Cr₃C₂ is metallic, so its band gap is 0 eV.

With a band gap of 0.35 eV, CrSi₂ is a narrow-gap material.